As measured, Ca2Al0.276Fe1.724O5 (Pnma, X-ray density) is found to have a density of 3.9 g/cm³.